Experimental results

As measured, Rb (Im-3m, bcc) is found to have a Debye temperature of 56 K.
Th0.99935U0.00065 (calorimetric) was studied experimentally, and its Debye temperature equals 161.9 K.